Measured properties

According to lab measurements, LiI (Fm-3m, NaCl structure, adiabatic, 298 K) has a bulk modulus of 17.1 GPa.
In the laboratory, Pd (300 K) shows a bulk modulus of 180.8 GPa.
In the laboratory, PuO2 (Fm-3m, ceramic, fluorite, corrected to full density, 300 K) shows a bulk modulus of 231 GPa.
According to lab measurements, SiO2 (coesite, 300 K) has a bulk modulus of 96 GPa.
According to lab measurements, MgO (adiabatic, 100 K) has a bulk modulus of 165.7 GPa.
According to lab measurements, CaO (lime, periclase group, adiabatic) has a bulk modulus of 105.9 GPa.
In the laboratory, Mg2SiO4 (α (olivine), isothermal, 300 K) shows a bulk modulus of 127.8 GPa.
In the laboratory, CoAl (Pm-3m, CsCl type) shows a bulk modulus of 162 GPa.
According to lab measurements, C60 (fcc) has a bulk modulus of 9.5 GPa.
According to lab measurements, SiO2 (C2/c, coesite) has a bulk modulus of 96.3 GPa.
In the laboratory, Al (approximate average value) shows a bulk modulus of 75 GPa.
In the laboratory, SiC shows a bulk modulus of 227 GPa.
According to lab measurements, LiScSi2O6 (P21/c, high-pressure P21/c clinopyroxene, K0 of high-pressure phase) has a bulk modulus of 85 GPa.
In the laboratory, W (Im-3m, bcc) shows a bulk modulus of 318.6 GPa.
According to lab measurements, SiO2 (stishovite, isothermal) has a bulk modulus of 337 GPa.
In the laboratory, Nb (from single-crystal elastic constants, 643 K) shows a bulk modulus of 158.8 GPa.
In the laboratory, TaC0.98 (polycrystal, 298 K) shows a bulk modulus of 332 GPa.
According to lab measurements, Ag (Fm-3m, fcc, adiabatic, 4 K) has a bulk modulus of 109 GPa.
According to lab measurements, Co56Ta9B35 (amorphous) has a bulk modulus of 224.1 GPa.
According to lab measurements, Mg0.9Fe0.1SiO3 (perovskite, isothermal) has a bulk modulus of 261 GPa.
In the laboratory, Cs (4 K) shows a bulk modulus of 2.1 GPa.
According to lab measurements, TaC (Fm-3m, rock salt, from measured single-crystal elastic constants) has a bulk modulus of 283 GPa.
According to lab measurements, Mg2Al4Si5O18 (ceramic, cordierite, derived from measured Young's and shear moduli, 97% dense) has a bulk modulus of 117 GPa.
In the laboratory, CaF2 (Fm-3m, fluorite) shows a bulk modulus of 86 GPa.
In the laboratory, Ar (solid, 77 K) shows a bulk modulus of 1.41 GPa.
According to lab measurements, ThGeO4 (I41/amd, powder, zircon, third-order Birch-Murnaghan fit, 298 K) has a bulk modulus of 166 GPa.
According to lab measurements, MgSiO3 (perovskite, from high-pressure experiments) has a bulk modulus of 266 GPa.
In the laboratory, CaMg(CO3)2 (R-3, dolomite) shows a bulk modulus of 95 GPa.
According to lab measurements, Cu (isothermal, 160 K) has a bulk modulus of 138.5 GPa.
According to lab measurements, SiO2 (amorphous, vitreous silica) has a bulk modulus of 36.5 GPa.
In the laboratory, CoSi2 (film, 660 Å film on Si(100), from fitted C11 and C12, 298 K) shows a bulk modulus of 158 GPa.
In the laboratory, Mg2SiO4 (Imma, β, wadsleyite) shows a bulk modulus of 166 GPa.